[measured] Ca3Al2Si3O12 (at 589 nm, grossularite): refractive index = 1.734